Values from experiment

- Ba6Dy2Al4O15 (ceramic, about 96% dense ceramic, elastic, 298 K): Debye temperature (lab-measured) 353.7 K
- C (graphite, highly oriented pyrolytic graphite): Debye temperature (lab-measured) 427 K